U (polycrystal, alpha, for U, 853 to 923 K) was studied experimentally, and its activation energy of diffusion equals 40 kcal/mol.